Values from experiment

CuSO4 (at 589 nm, chalcocyanite, greatest principal value) by measurement -> refractive index 1.7